Experimental results

composition, source, resistivity [μΩ cm]
"Cu (near melting temperature, 1350 K)", lab-measured, 10.2
Bi (298 K), lab-measured, 107
Ir (given as electrical conductivity), lab-measured, 5.26
Au0.5577Pd0.4423 (300 K), lab-measured, 18.54
"Li (Im-3m, bcc, 300 K)", lab-measured, 9.43
"Bi (rhombohedral, 273 K)", lab-measured, 105
Al0.0090Mg0.9910 (293 K), lab-measured, 6.25
Li (298 K), lab-measured, 9.43
"Au (electrical conductivity, 293 K)", lab-measured, 2.22
"Ni (ideal resistivity, 250 K)", lab-measured, 5.4
Bi (373 K), lab-measured, 160.2
"TiN (film, LPCVD at 700 °C)", lab-measured, 80
"Ag0.397Pd0.603 (40 wt% Ag, 100 K)", lab-measured, 40.8
Ag (typical value), lab-measured, 1.468
"Nb (Im-3m, bcc, 77 K)", lab-measured, 3
"MgCu2 (Fd-3m, cubic Laves phase, 293 K)", lab-measured, 4.8
"Fe (pure, annealed)", lab-measured, 9.7
"Ga (orthorhombic, along b, 302.85 K)", lab-measured, 8.1
"Zr (P63/mmc, polycrystal, hcp, 295 K)", lab-measured, 42.4
"Re (P63/mmc, hcp, 2573 K)", lab-measured, 109
"Co68B24C8 (amorphous, 298 K)", lab-measured, 117
CrB (293 K), lab-measured, 69
"(Ca80Al20)97.1Au2.9 (amorphous, metallic glass)", lab-measured, 133
Au0.057Pd0.943 (273 K), lab-measured, 13.25